By experiment, one obtains for LiTaO3 a static permittivity of 34.
Measurements on Ba0.94Ca0.06Ti0.93Hf0.07O3 (ceramic, R-O phase boundary, 298 K) yield a static permittivity of 2050.